compound, source, thermal conductivity [W/(m K)]
ThO2 (230 K), lab-measured, 20